Reported measurements

Q: What electron mobility has been measured for BN (cubic, 300 K)?
A: 200 cm²/(V s).

Q: What electron mobility has been measured for Si (film, n-type epitaxial film, 7 ohm cm, Hall, 298 K)?
A: 1300 cm²/(V s).